According to lab measurements, Li4AmO5 (I4/m, tetragonal) has a unit cell of a = 6.666 Å, c = 4.41 Å.

According to lab measurements, Hg2Zn2F6O (Fd-3m, pyrochlore) has a unit cell of a = 10.333 Å.

In the laboratory, Ga2S3 (P63mc, wurtzite, quenched high-temperature form, random metal vacancies) shows a unit cell of a = 3.685 Å, c = 6.028 Å.

According to lab measurements, LaCo1.33Sn4.33 (PrRh1.33Sn4.33 type) has a unit cell of a = 9.635 Å.

In the laboratory, PaCl4 (I41/amd) shows a unit cell of a = 8.377 Å, c = 7.479 Å.

According to lab measurements, Li1.9Al10.7O17 (β''-alumina) has a unit cell of a = 5.605 Å, c = 33.67 Å.

According to lab measurements, Mn3SbN (tetragonally distorted perovskite) has a unit cell of a = 4.181 Å, c = 4.28 Å.

According to lab measurements, RuTe2 (Pa-3, pyrite type (C2)) has a unit cell of a = 6.373 Å.

In the laboratory, MgCr2O4 (Fd-3m, spinel, quenched from 1300 C) shows a unit cell of a = 8.321 Å.

In the laboratory, La (Im-3m, polycrystal, bcc, 1151 K) shows a unit cell of a = 4.26 Å.

According to lab measurements, RbClO3 (R3m, KBrO3 type) has a unit cell of a = 6.092 Å, c = 8.129 Å.

In the laboratory, YbB4 (tetragonal MB4 type, 298 K) shows a unit cell of a = 7.064 Å, c = 3.989 Å.

According to lab measurements, SnSe (Fm-3m, NaCl type) has a unit cell of a = 6.023 Å.

According to lab measurements, Fe (Im-3m, bcc (α), ambient conditions) has a unit cell of a = 2.86 Å.

According to lab measurements, PbCd0.33Mn0.33W0.33O3 (monoclinic distorted perovskite, perovskite subcell) has a unit cell of a = 4.137 Å, b = 4.069 Å, c = 4.137 Å.

According to lab measurements, (NH4)1.6K2.4(H2P2O7)2(H2O) (approximate NH4/K ratio) has a unit cell of a = 19.22 Å, b = 7.64 Å, c = 10.39 Å.

According to lab measurements, Tl2MoO4 (IV, orthorhombic, 298 K) has a unit cell of a = 8.028 Å, b = 11.08 Å, c = 6.19 Å.

According to lab measurements, V3Rh (cubic) has a unit cell of a = 4.767 Å.

According to lab measurements, Lu2Ru3Si5 (P4/mnc, Sc2Fe3Si5 type) has a unit cell of a = 10.62 Å, c = 5.541 Å.

In the laboratory, CaCoSi2O6 (clinopyroxene) shows a unit cell of a = 9.806 Å, b = 8.95 Å, c = 5.243 Å.

In the laboratory, Ca5(SiO4)2(SO4) (ternesite, setting with a < c < b) shows a unit cell of a = 6.863 Å, b = 15.387 Å, c = 10.181 Å.

According to lab measurements, V3Si (simple cubic) has a unit cell of a = 4.722 Å.

According to lab measurements, Ho (hexagonal) has a unit cell of a = 3.577 Å, c = 5.619 Å.

In the laboratory, Fe3O4 (Fd-3m, film, spinel, Fe-rich evaporated film, same as bulk) shows a unit cell of a = 8.391 Å.